For Li₂CdGeS₄, the band gap is 3.15 eV.

The band gap in NbS₃ (P21/m) amounts to 0.38 eV.

The band gap in CsInSnS₄ amounts to around 2.92 eV.

How wide is the band gap in NiS₂? It's approximately 0.27 eV.